| composition | density [g/cm³], measured |
|---|---|
| Ir(NH3)5(H2O)Cl3 (288 K) | 2.5 |
| SiO2 (high cristobalite, 521 K) | 2.2 |
| HfN (Fm-3m, powder, NaCl type, 302 K) | 14 |
| Mg2SiO4 (700 K) | 3.2 |
| Mg(NO3)2(H2O)2 | 2 |
| MoC (γ, hexagonal) | 8.7 |
| Zn0.84Mg0.16SO4(H2O)4 (boyleite) | 2.4 |
| Hf2S | 11 |
| W (fiber or wire, from specific gravity) | 19 |
| RbHSO4 (monoclinic, 298 K) | 2.9 |
| Mo3Si (Pm-3n, cubic) | 8.9 |
| FeCO3 (R-3c, siderite, specific gravity, natural mineral) | 3.9 |